By experiment, one obtains for Ge (averaged effective mass) an electron mass of 0.22 m_e. By experiment, one obtains for RbCl (Fm-3m, NaCl structure, band mass, not polaron mass) an electron mass of 0.515 m_e. By experiment, one obtains for ZnTe (F-43m, zincblende) an electron mass of 0.11 m_e. Measurements on HgTe (weighted average over directions) yield an electron mass of 0.03 m_e. Measurements on InS yield an electron mass of 0.4 m_e. By experiment, one obtains for Si (density-of-states, per valley) an electron mass of 0.33 m_e. By experiment, one obtains for CdSe (P63mc, wurtzite, 300 K) an electron mass of 0.13 m_e. Measurements on Ga0.47In0.53As (zincblende) yield an electron mass of 0.041 m_e. Measurements on Bi0.912Sb0.088 (9e+13 carriers per cm³, cyclotron mass at Fermi level, L-point ellipsoid axis, along C2) yield an electron mass of 0.016 m_e. By experiment, one obtains for Cd3As2 (at bottom of first conduction band, n-type) an electron mass of 0.012 m_e. Measurements on HgSe (1e+20 carriers per cm³, cyclotron mass, low temperature) yield an electron mass of 0.1 m_e. By experiment, one obtains for Si3N4 (amorphous, film, approximate value) an electron mass of 0.5 m_e. Measurements on GaAs (central valley) yield an electron mass of 0.063 m_e. By experiment, one obtains for GaAs (F-43m, zincblende) an electron mass of 0.0665 m_e. Measurements on InSb (2.8e+18 carriers per cm³, n-type, heavily doped, at Fermi level) yield an electron mass of 0.04 m_e. Measurements on Si (with uniaxial stress, longitudinal, 1.26 K) yield an electron mass of 0.9163 m_e.